Experiments find that AgCl (long-wave electrical value) has a static permittivity of 11.
Experiment gives Ba10Mg0.25Ta7.9O30 (ceramic, at 4.02 GHz) a static permittivity of 28.
Experiments find that Si3N4 (at 60 Hz) has a static permittivity of 8.1.
Experiments find that Hf0.5Zr0.5O2 (film, at 100 kHz, 12 nm ALD ferroelectric film between TiN electrodes, annealed at 500 °C, from butterfly-shaped voltage sweep) has a static permittivity of 34.
Experiments find that SiC (F-43m, 3C, 298 K) has a static permittivity of 9.6.
Experiment gives BaNd2Ti4O12 (approximate value) a static permittivity of 85.
Experiments find that NH4H2AsO4 (tetragonal, paraelectric, constant stress (free), along c) has a static permittivity of 14.
Experiment gives Si3N4 (amorphous, film, low frequency, typical passivation layer) a static permittivity of 6.5.